Values from experiment

SrTl (Pm-3m, CsCl type (B2)) | experimental | unit cell a = 4.032 Å
Ge1.5Bi2.5Te5 (trigonal) | experimental | unit cell a = 4.305 Å, c = 17.372 Å
Tl2MoO4 (IV, orthorhombic, 298 K) | experimental | unit cell a = 8.028 Å, b = 11.08 Å, c = 6.19 Å
Ge0.4Na0.6Sb0.6Te1.6 (cubic, quenched, metastable) | experimental | unit cell a = 6.215 Å
CrP (oP8) | experimental | unit cell a = 5.36 Å
MnSe (rock-salt) | experimental | unit cell a = 5.459 Å
LiNH2BH3 (orthorhombic) | experimental | unit cell a = 7.113 Å, b = 13.949 Å, c = 5.15 Å
SrPd2Sb2 (P4/nmm, polycrystal, CaBe2Ge2 type, high-Tc (1.9 K) superconducting phase, minor impurity phase present, along a, 298 K) | experimental | unit cell a = 4.637 Å
Na0.85B14.84 (orthorhombic NaB15 type) | experimental | unit cell a = 5.852 Å, b = 8.408 Å, c = 10.3 Å
BiNa(MoO4)2 (I41/a, scheelite type) | experimental | unit cell a = 5.26 Å, c = 11.55 Å
Na3P3O9(H2O)6 | experimental | unit cell a = 7.826 Å, b = 9.53 Å, c = 10.828 Å
La (hcp) | experimental | unit cell a = 3.77 Å
PdS2 (PdS2 type, orthorhombic) | experimental | unit cell a = 5.46 Å, b = 5.541 Å, c = 7.531 Å
Cu2B2Cl2O4(H2O)4 (P4/nmm, bandylite) | experimental | unit cell a = 6.14 Å, c = 5.55 Å
Na0.8Sr0.1Zr2(PO4)3 (R-3c, ceramic) | experimental | unit cell a = 8.801 Å, c = 22.835 Å
Ag2SiO3 (orthorhombic) | experimental | unit cell a = 10 Å, b = 7.13 Å, c = 4.55 Å
Mn7C3 (hexagonal) | experimental | unit cell c = 4.54 Å
Pd (Fm-3m, A1) | experimental | unit cell a = 3.887 Å
YbAu2Si2 (I4/mmm, powder, ThCr2Si2 type) | experimental | unit cell a = 4.287 Å, c = 10.05 Å
Ca3Cu2O4Cl2 (I4/mmm, powder) | experimental | unit cell a = 3.863 Å
Ce5Si3 | experimental | unit cell a = 7.89 Å, c = 13.77 Å
LaCl3 (hexagonal) | experimental | unit cell a = 7.483 Å, c = 4.375 Å
U2N2As (P-3m1, Ce2O2S type) | experimental | unit cell a = 3.83 Å, c = 6.739 Å
TaAl3 (I4/mmm, D0_22, face-centred tetragonal cell) | experimental | unit cell a = 5.42 Å, c = 8.54 Å
Al6C3N2 | experimental | unit cell a = 3.248 Å
BiVO4 (monoclinic scheelite) | experimental | unit cell a = 5.194 Å, b = 5.09 Å, c = 11.697 Å
LiYF4 | experimental | unit cell a = 5.168 Å
NaAlAsO4F (durangite) | experimental | unit cell a = 6.54 Å, b = 8.48 Å, c = 7.01 Å
Cd(OH)2 (γ, 133 K) | experimental | unit cell a = 5.664 Å, b = 10.223 Å, c = 3.404 Å
Co0.4Ni1.6VO4 (Fd-3m, spinel) | experimental | unit cell a = 8.36 Å
LiDy(PO3)4 (298 K) | experimental | unit cell a = 16.26 Å, b = 7.026 Å, c = 9.578 Å
CoIn3 (P-4n2, CoGa3 type) | experimental | unit cell a = 6.829 Å, c = 7.094 Å